Values from experiment

[measured] Au (at 800 nm, polished mirror): reflectance = 95 %